Reported measurements

Q: What density has been measured for Nd0.04Y0.96Al3(BO3)4?
A: 3.75 g/cm³.

Q: What density has been measured for Tl6Ge2Te6 (experimental density, not X-ray)?
A: 7.61 g/cm³.

Task: give the experimental result for Pt0.899Ir0.101.
Answer: density 21.54 g/cm³

Q: What density has been measured for Pt (printed as specific gravity)?
A: 21.4 g/cm³.

Q: What density has been measured for FeSbS (gudmundite)?
A: 6.91 g/cm³.

Q: What density has been measured for V2C (hexagonal, theoretical)?
A: 5.75 g/cm³.

Task: give the experimental result for YAl2.
Answer: density 3.933 g/cm³

Task: give the experimental result for KAlSiO4 (orthorhombic, 293 K).
Answer: density 2.6 g/cm³

Q: What density has been measured for Mg (P63/mmc, hcp, printed as relative density, 293 K)?
A: 1.738 g/cm³.

Task: give the experimental result for Ca2SiO4 (P21/c, β).
Answer: density 3.28 g/cm³

Task: give the experimental result for Mo2S3.
Answer: density 5.9 g/cm³

Q: What density has been measured for Ce (given as specific gravity, 293 K)?
A: 6.66 g/cm³.

Task: give the experimental result for (NH4)3ZrF7 (Fm-3m, directly measured density).
Answer: density 2.2 g/cm³

Q: What density has been measured for PoCl2 (P222)?
A: 6.5 g/cm³.

Q: What density has been measured for Cu (commercial grade, 293 K)?
A: 8.93 g/cm³.

Task: give the experimental result for Mg2B12O20(H2O)15 (R-3c, macallisterite).
Answer: density 1.867 g/cm³

Task: give the experimental result for Er (P63/mmc, hcp, 293 K).
Answer: density 9.06 g/cm³

Task: give the experimental result for FeP2.
Answer: density 5.07 g/cm³

Q: What density has been measured for KFe2Al(Si2Al2O10)(OH)2 (siderophyllite)?
A: 3.1 g/cm³.

Task: give the experimental result for K6Sn2Te6 (monoclinic).
Answer: density 3.66 g/cm³

Q: What density has been measured for Cs?
A: 1.9 g/cm³.

Task: give the experimental result for U0.8Pu0.2O2 (theoretical (full) density).
Answer: density 11.08 g/cm³

Task: give the experimental result for Y (293 K).
Answer: density 4.45 g/cm³

Q: What density has been measured for La (Fm-3m, β, fcc, high-temperature phase, actual measurement temperature unclear)?
A: 6.19 g/cm³.

Q: What density has been measured for Te?
A: 6.23 g/cm³.

Q: What density has been measured for Cr3Se4 (C2/m, monoclinic, NiAs-related, X-ray density)?
A: 5.818 g/cm³.

Task: give the experimental result for MnLa2S4 (monoclinic superstructure, X-ray density).
Answer: density 4.86 g/cm³

Q: What density has been measured for Os?
A: 22.587 g/cm³.

Task: give the experimental result for NiAs (nickeline).
Answer: density 7.8 g/cm³

Q: What density has been measured for LiFeSnO4 (Pnma, powder, ramsdellite, high-temperature form)?
A: 5.32 g/cm³.

Q: What density has been measured for Sn (specific gravity, water at 0 C = 1)?
A: 7.3 g/cm³.

Q: What density has been measured for FeCr2O4 (Fd-3m, chromite, at STP)?
A: 5.086 g/cm³.